formula, source, isomer shift [mm/s]
"SnS2 (relative to grey Sn, for Sn)", measured, -0.9